Au | lab-measured | plasma energy 9 eV